Laboratory data

When Sr0.5Zr2(PO4)3 (R-3, ceramic, X-ray density) is measured, the density is 3.33 g/cm³.
When Ba(MnO4)2 (Fddd, orthorhombic) is measured, the density is 3.78 g/cm³.
When VCl3 (R-3, BiI3 type, 293 K) is measured, the density is 2.82 g/cm³.
When Ga (α) is measured, the density is 5.9 g/cm³.
When CaV4O10(H2O)5 (P-1, melanovanadite, specific gravity) is measured, the density is 2.55 g/cm³.
Researchers measured UO2(NO3)2(H2O)6 and found that its density is 2.8 g/cm³.
When KFe(SO4)2(H2O) (krausite, specific gravity) is measured, the density is 2.84 g/cm³.
Researchers measured Cu2GeSe3 (tetragonal, X-ray density) and found that its density is 5.63 g/cm³.
Researchers measured Pb (given as specific gravity) and found that its density is 11.3 g/cm³.
When Sn (white, 300 K) is measured, the density is 7.279 g/cm³.
Researchers measured UO2 and found that its density is 11.1 g/cm³.
Researchers measured Ar (Fm-3m, fcc) and found that its density is 1.65 g/cm³.
Researchers measured (Mn0.02Fe0.64Mg0.23Ca0.11)3Al2Si3O12 (Ia-3d, garnet) and found that its density is 4.06 g/cm³.
When Si (Fd-3m, diamond, high purity, 298.15 K) is measured, the density is 2.329 g/cm³.
When PdBi2 (C2/m, froodite, synthetic, measured) is measured, the density is 11.5 g/cm³.
Researchers measured Pb2SiO4 (monoclinic, 298 K) and found that its density is 7.6 g/cm³.
When NiCl2 (hexagonal) is measured, the density is 3.51 g/cm³.
When CaMg(CO3)2 (R-3, dolomite, mineral specific gravity) is measured, the density is 2.8 g/cm³.
Researchers measured HgIn2Se4 (tetragonal, calculated from lattice parameters) and found that its density is 6.331 g/cm³.
When BaTi4O9 (given as specific gravity) is measured, the density is 4.6 g/cm³.
When KIrO3 (Pn-3, KSbO3 type) is measured, the density is 6.5 g/cm³.
When Be3P2 (Mn2O3 type) is measured, the density is 2.25 g/cm³.
Researchers measured As2O5 (powder, amorphous powder) and found that its density is 4.32 g/cm³.
Researchers measured VSi2 (P6222, C40) and found that its density is 4.628 g/cm³.
Researchers measured Cu (polycrystal, hard-drawn wire) and found that its density is 8.89 g/cm³.
Researchers measured Si (Au-doped, 298 K) and found that its density is 2.3 g/cm³.
When Cs (given as specific gravity) is measured, the density is 1.873 g/cm³.
When K2S3 (Cmc21, directly measured, not X-ray density) is measured, the density is 2.12 g/cm³.
Researchers measured C (Fd-3m, diamond, theoretical density) and found that its density is 3.5153 g/cm³.
Researchers measured Ca2VO4Cl (spodiosite type, orthorhombic) and found that its density is 3.07 g/cm³.
Researchers measured Fe2O3 (γ, maghemite, defect inverse spinel) and found that its density is 4.88 g/cm³.
When Pb (face-centered cubic, solid at melting point, 600 K) is measured, the density is 11 g/cm³.